Experiments find that Ag0.81In0.14Cd0.05 (15 mass% In, 5 mass% Cd, 573 K) has a Young's modulus of 68 GPa.

Experiments find that SiO2 (α-quartz, along c) has a Young's modulus of 97 GPa.

Experiments find that Ag (fcc) has a Young's modulus of 77 GPa.

Experiment gives Mo (Im-3m, bcc, 298 K) a Young's modulus of 324 GPa.

Experiment gives C (polycrystal, graphite, pyrolytic graphite, as deposited below 2500 C, in the basal plane) a Young's modulus of 30 GPa.

Experiments find that P (white) has a Young's modulus of 4.6 GPa.

Experiment gives Al2O3 (R-3c, corundum, c-axis orientation 30°, along 30° to c) a Young's modulus of 379 GPa.

Experiments find that Cu0.951Zn0.049 (polycrystal, 95 Cu, 5 Zn by weight, rolled strip, grain size 0.050 mm) has a Young's modulus of 117 GPa.

Experiments find that Al (polycrystal, worked) has a Young's modulus of 70 GPa.

Experiment gives SiO2 (amorphous, quartz fibre, 293 K) a Young's modulus of 73 GPa.

Experiment gives As2S3 (amorphous) a Young's modulus of 18 GPa.

Experiments find that Ni (wrought) has a Young's modulus of 207 GPa.

Experiment gives TiN (film, cubic, epitaxial (001) film on MgO, derived from measured stiffnesses, along [100]) a Young's modulus of 556 GPa.

Experiment gives Cd (polycrystal) a Young's modulus of 49 GPa.

Experiment gives ZrH1.01 (1000 K) a Young's modulus of 44 GPa.

Experiment gives V (polycrystal, annealed, commercial purity) a Young's modulus of 131 GPa.

Experiments find that W (same maximum and minimum, isotropic) has a Young's modulus of 392 GPa.

Experiment gives Ti (high purity) a Young's modulus of 108 GPa.

Experiments find that Nb2O5 (amorphous, film, dual ion beam sputtered, as deposited) has a Young's modulus of 121 GPa.

Experiments find that MgO (Fm-3m, rock salt, single crystal) has a Young's modulus of 250 GPa.

Experiments find that La55Al25Ni20 (amorphous, bulk metallic glass) has a Young's modulus of 34 GPa.

Experiment gives MoSi2 (ceramic, sintered) a Young's modulus of 407 GPa.

Experiment gives SiO2 (amorphous) a Young's modulus of 69 GPa.

Experiments find that Nb has a Young's modulus of 93 GPa.